Laboratory data

composition & method & effective paramagnetic moment [μB] \\
\hline
Ti4O7 (per Ti atom, Curie-Weiss fit with temperature-independent term, above the transition up to 500 K, for Ti) & experiment & 0.32 \\